CuO (film, 2p3/2, 0.5 nm layer buried under NiO on Si, for Cu) | measured | core-level binding energy 934.6 eV
La(OH)3 (film, O 1s, approximate, peak assigned to hydroxide in air-exposed ALD lanthanum oxide film, for O) | measured | core-level binding energy 531.5 eV
BaMn0.7Cu0.3O3 (Mn 2p3/2, deconvoluted Mn(IV) component, nominal composition, for Mn) | measured | core-level binding energy 642.3 eV
Mo (2p1/2, for Mo) | measured | core-level binding energy 2625 eV